formula, source, density [g/cm³]
"Pb5Sb4S11 (α, monoclinic, mineral boulangerite)", lab-measured, 6.21
"K2MnV4O12 (P21/c, ronneburgite, directly measured)", lab-measured, 2.84
TbOF, lab-measured, 7.89
"K2Cu(SO4)2(H2O)6 (P21/c, cyanochroite, calculated from X-ray cell)", lab-measured, 2.234